Reported measurements

Researchers measured BaB2O4 (at 632.8 nm, β, r22, unclamped, 298 K) and found that its Pockels coefficient is 2.5 pm/V.
When InP (F-43m, at 1350 nm, zincblende, r41, unclamped (constant stress)) is measured, the Pockels coefficient is -1.3 pm/V.
When GaAs (r41, clamped) is measured, the Pockels coefficient is -1.33 pm/V.
Researchers measured KNbO3 (orthorhombic (mm2), r42, unclamped) and found that its Pockels coefficient is 380 pm/V.